USi (orthorhombic) | measured | unit cell a = 5.66 Å, b = 7.67 Å, c = 3.91 Å
CeB6 (cubic) | measured | unit cell a = 4.14 Å
GeAs2 (orthorhombic) | measured | unit cell c = 14.74 Å
La2.02Tb1.98Ge3S12 (trigonal) | measured | unit cell a = 19.26 Å, c = 7.93 Å